Experimental results

Q: What melting point has been measured for K2O2?
A: 490 °C.

Task: give the experimental result for Al0.428Mg0.572 (γ).
Answer: melting point 455 °C

Task: give the experimental result for LaBr3 (hexagonal).
Answer: melting point 783 °C

Q: What melting point has been measured for AlB12 (tetragonal, incongruent (peritectic))?
A: 2070 °C.

Task: give the experimental result for Si4Br10.
Answer: melting point 64.6 °C

Q: What melting point has been measured for CuInS2?
A: 1050 °C.

Task: give the experimental result for Ru5Si3.
Answer: melting point 1550 °C

Q: What melting point has been measured for USi3 (incongruent)?
A: 1510 °C.

Q: What melting point has been measured for FeCl3 (in chlorine atmosphere)?
A: 308 °C.

Q: What melting point has been measured for Th2S3 (hexagonal)?
A: 2000 °C.

Q: What melting point has been measured for Cu3Sb (β)?
A: 687 °C.

Q: What melting point has been measured for Gd3BO6 (incongruent, nominal composition)?
A: 1590 °C.